Task: give the experimental result for Ba6Ti2Nb8O30 (at 435.8 nm, tetragonal tungsten bronze, along c).
Answer: refractive index 2.4

Task: give the experimental result for BaSO4 (powder, barite, mean index of pigment).
Answer: refractive index 1.6

Q: What refractive index has been measured for CaF2 (at 700 nm)?
A: 1.4.

Q: What refractive index has been measured for ZnTe (at 632 nm)?
A: 3.

Task: give the experimental result for NaBF4 (at 589 nm, ferruccite, greatest principal value).
Answer: refractive index 1.3

Task: give the experimental result for SiO (film, antireflection coating).
Answer: refractive index 1.9

Task: give the experimental result for CdSe (at 800 nm, along c, 298 K).
Answer: refractive index 2.7

Task: give the experimental result for PbTiO3 (at 589 nm).
Answer: refractive index 2.7

Task: give the experimental result for HNH2SO3 (at 589 nm, greatest principal value).
Answer: refractive index 1.6

Q: What refractive index has been measured for NaCl (at 60 nm)?
A: 0.88.

Task: give the experimental result for BaCO3 (Pnma, at 589 nm, witherite, least principal value).
Answer: refractive index 1.5

Q: What refractive index has been measured for SiO2 (amorphous, at 546.07 nm, fused silica, 744 K)?
A: 1.5.